As measured, NiTeSe (P-3m1, kitkaite, measured density, natural mineral) is found to have a density of 7.2 g/cm³.
As measured, Mg2Si (Fm-3m, fluorite, 293 K) is found to have a density of 1.9 g/cm³.